In the laboratory, SiC (P63mc, 4H, donor, deeper level, assigned to cubic site, for S) shows a defect level below the conduction band of 410 meV.
According to lab measurements, GaAs (charge transition 0/+, n-type, vacancy isolated or complexed, for As vacancy) has a defect level below the conduction band of 140 meV.
According to lab measurements, CdTe (donor, Cl on Te site, halogen-compensated semi-insulating, for Cl) has a defect level below the conduction band of 27 meV.
According to lab measurements, CdS (donor, for Na) has a defect level below the conduction band of 31.5 meV.
In the laboratory, GaN (film, donor, thermal activation in doped films, for Si) shows a defect level below the conduction band of 17 meV.
According to lab measurements, Ge (donor, 1s(A1) ground state, for P) has a defect level below the conduction band of 12.88 meV.
According to lab measurements, ZnO (donor, interstitial H, first of two listed values, for H) has a defect level below the conduction band of 37 meV.
According to lab measurements, Si (singly ionized donor, tentative assignment, for Se pair) has a defect level below the conduction band of 389.5 meV.
According to lab measurements, CdTe (donor, Cd site, tentative identification, extrapolated from excited-state shifts, for Al) has a defect level below the conduction band of 14.05 meV.
In the laboratory, C (Fd-3m, diamond, donor, for P) shows a defect level below the conduction band of 590 meV.
In the laboratory, Si (double donor, neutral S0 state (two bound electrons), for S) shows a defect level below the conduction band of 302 meV.
In the laboratory, SiC (4H, donor, h site, for N) shows a defect level below the conduction band of 52 meV.